Measured properties

[lab-measured] ZnSe (for Ga, 973 to 1123 K): activation energy of diffusion = 1.3 eV
[lab-measured] Pb (for Pb): activation energy of diffusion = 1.0494 eV
[lab-measured] Ag (for He, 775 to 1075 K): activation energy of diffusion = 1.5 eV
[lab-measured] Mg (for Mg, along c): activation energy of diffusion = 1.3963 eV
[lab-measured] Al (dilute, for Zn, 678 to 928 K): activation energy of diffusion = 1.34 eV
[lab-measured] Ag2S (for Ag): activation energy of diffusion = 0.3946 eV
[lab-measured] AgCl (interstitialcy mechanism, for Ag, 573 to 653 K): activation energy of diffusion = 0.92 eV
[lab-measured] InSb (for Te): activation energy of diffusion = 0.6 eV